CdF2 (298 K) was studied experimentally, and its formation enthalpy equals -690 kJ/mol.
MnSO4(H2O)1 (monoclinic, 298 K) was studied experimentally, and its formation enthalpy equals -1377 kJ/mol.
UO2Cl2 (orthorhombic, 298 K) was studied experimentally, and its formation enthalpy equals -1252 kJ/mol.
As measured, RbBrO3 (298 K) is found to have a formation enthalpy of -367.27 kJ/mol.